Nb2SiTe4 (monoclinic) by measurement -> unit cell a = 14.216 Å, c = 6.336 Å